Reported measurements

MoSe2 (monolayer, spin-resolved, lighter of two spin-split valence bands) by measurement -> hole mass 0.67 m_e